Values from experiment

formula	unit cell (experimental)
ZnTiO3 (Fd-3m)	a = 8.45 Å
SrTiO3 (cubic perovskite, Nb-doped substrate)	a = 3.905 Å
CaPt(CN)4(H2O)5 (orthorhombic cell)	a = 17.36 Å, b = 19.3 Å, c = 6.72 Å
Au2Na (Fd-3m, Cu2Mg type (C15))	a = 7.81 Å
PbTeO3 (tetragonal)	a = 5.325 Å
Cr2N (hexagonal)	c = 4.484 Å
Be11Fe (powder, hexagonal, formula possibly Be12Fe; possible subcell)	a = 4.13 Å, c = 10.71 Å
NiO (Fm-3m, NaCl type)	a = 4.183 Å